formula, source, melting point [K]
U (γ), measured, 1400
GaI3, measured, 486